{"formula": "V (bcc)", "source": "lab-measured", "elastic constant C44 [GPa]": 46}
{"formula": "HgTe (290 K)", "source": "lab-measured", "elastic constant C44 [GPa]": 20}